Researchers measured Bi2.2Sr2Ca0.8Cu2O8 (orthorhombic, unspecified oxygen excess delta) and found that its superconducting temperature is 84 K.
When Hg (α, rhombohedral) is measured, the superconducting temperature is 4.154 K.
When Nb77Sn13.8Al6.9Ge2.3 (Pm-3n, Cr3Si type) is measured, the superconducting temperature is 13.3 K.
Researchers measured SnTaV2 and found that its superconducting temperature is 2.8 K.
Researchers measured Ti30Hf20Nb50 and found that its superconducting temperature is 7.5 K.
When SmMo6S8 (Chevrel phase) is measured, the superconducting temperature is 2.9 K.
Researchers measured CaPtAs and found that its superconducting temperature is 1.5 K.
Researchers measured Be (hexagonal) and found that its superconducting temperature is 0.023 K.